Reported measurements

## Mg84Sr1Ni15 (amorphous)
Lab-measured results
Young's modulus: 40 GPa